Reported measurements

KCe(SO4)2(H2O) (P21/c, at 488 nm, middle principal value, 298 K) | measured | refractive index 1.592
BeAl2O4 (Pnma, at 589 nm, chrysoberyl, natural mineral, varies with Fe content, greatest principal value) | measured | refractive index 1.756
ZrSiO4 (I41/amd, at 589 nm, zircon, non-metamict, in the basal plane) | measured | refractive index 1.926
TaSi2 | measured | refractive index 3.607
KBr (at 3400 nm) | measured | refractive index 1.536
Cr5Si3 (film, at 399.9 nm, polycrystalline film) | measured | refractive index 1.373
CaTiO3 (at 589 nm, mean index) | measured | refractive index 2.4
MgTh(NO3)6(H2O)8 (at 589 nm, middle principal value) | measured | refractive index 1.522
AlO(OH) (at 589 nm, diaspore, natural ore specimen, optical constants reported as atypical, least principal value) | measured | refractive index 1.709
MgSO4(H2O)5 (P-1, at 589 nm, pentahydrite, greatest principal value) | measured | refractive index 1.518
MnFe2(PO4)2(OH)2(H2O)8 (at 589 nm, laueite, middle principal value) | measured | refractive index 1.658
Pr(Ag(CN)2)3(H2O)3 (at 589 nm, greatest principal value) | measured | refractive index 1.717
Pb3Zn3TeO6(VO4)2 (at 589 nm, cheremnykhite, greatest principal value) | measured | refractive index 1.997
NaCaB5O6(OH)6(H2O)5 (at 589.3 nm, ulexite, least principal value) | measured | refractive index 1.493
C (Fd-3m, at 405 nm, diamond) | measured | refractive index 2.4621
KNH2SO3 (at 589 nm, least principal value) | measured | refractive index 1.487